Laboratory data

By experiment, one obtains for FeOOH (β (akaganéite), centre shift vs Fe, octahedral Fe3+, 61% component, for Fe, 298 K) an isomer shift of 0.38 mm/s.